Q: What activation energy of diffusion has been measured for GeO2 (amorphous, vitreous, for Ne)?
A: 8.9 kcal/mol.

Task: give the experimental result for SiO2 (quartz, for O, 1283 to 1493 K).
Answer: activation energy of diffusion 55 kcal/mol

Task: give the experimental result for NiO (for Ni, 1467 to 1673 K).
Answer: activation energy of diffusion 48.4 kcal/mol

Q: What activation energy of diffusion has been measured for Zn (for Ag, in the basal plane, 544 to 686 K)?
A: 27.6 kcal/mol.

Task: give the experimental result for Ca0.15Zr0.85O1.85 (for O, 973 to 1373 K).
Answer: activation energy of diffusion 28.1 kcal/mol

Q: What activation energy of diffusion has been measured for Fe (γ, 5.0 at% C, for C, 1023 to 1573 K)?
A: 30.1 kcal/mol.

Task: give the experimental result for Si (chemical diffusion, for He, 1443 to 1480 K).
Answer: activation energy of diffusion 29 kcal/mol

Q: What activation energy of diffusion has been measured for Nb0.23Zr0.77 (intrinsic diffusion coefficient, for Nb)?
A: 65 kcal/mol.

Q: What activation energy of diffusion has been measured for K (Im-3m, bcc, for K, 221 to 334 K)?
A: 9.36 kcal/mol.

Q: What activation energy of diffusion has been measured for C (graphite, for Th, in the basal plane, 1673 to 2473 K)?
A: 145.4 kcal/mol.

Task: give the experimental result for Nb0.03U0.97 (γ, intrinsic diffusion coefficient of Nb, for Nb, 966 to 1298 K).
Answer: activation energy of diffusion 39.3 kcal/mol

Task: give the experimental result for Fe0.9957Mn0.0043 (polycrystal, fcc, for Ni).
Answer: activation energy of diffusion 67.46 kcal/mol

Task: give the experimental result for Zn (P63/mmc, hcp, for Zn, along c).
Answer: activation energy of diffusion 21.9 kcal/mol

Q: What activation energy of diffusion has been measured for U0.05Zr0.95 (γ, interdiffusion, for Zr, 1223 to 1348 K)?
A: 47 kcal/mol.

Task: give the experimental result for Ag0.9914Cd0.0086 (for Ag, 773 to 1073 K).
Answer: activation energy of diffusion 41.5 kcal/mol

Q: What activation energy of diffusion has been measured for Pd (for T)?
A: 5.7 kcal/mol.